formula, source, density [g/cm³]
Dy3Al2, measured, 7.1
K3Cr(CN)6, measured, 1.7
Fe (bcc), measured, 7.9
"Tb3Fe27.0Cr2.0H2.8 (C2/m, powder)", measured, 8
"HfO2 (film, as-deposited ALD film at 200 C, 10.61 nm thick, on Si-H terminated Si)", measured, 8.1
K4Pb6(AsO4)4(SO4)2 (hexagonal), measured, 5.4
Nd2(MoO4)3, measured, 5.1
"Pd (native palladium, cubic)", measured, 12
"Al2SiO5 (Pnma, sillimanite, 298 K)", measured, 3.2
"USi (Pnma, FeB type)", measured, 10
"NaHSO4 (P-1, triclinic)", measured, 2.4
Pb(Lu0.5Ta0.5)O3 (perovskite-type), measured, 10
"Cs (from specific gravity, 293 K)", measured, 1.9
"CaCO3 (R-3c, calcite, 498 K)", measured, 2.7
"YB6 (Pm-3m, CaB6 type, prepared by fused salt electrolysis, 288 K)", measured, 3.7
"LuN (Fm-3m, NaCl type)", measured, 12